composition	unit cell (measured)
Lu2Fe3Si5 (P4/mnc, Sc2Fe3Si5 type)	a = 10.34 Å, c = 5.375 Å
Cs2KNdCl6 (Fm-3m, elpasolite (cubic K2NaAlF6 type))	a = 11.268 Å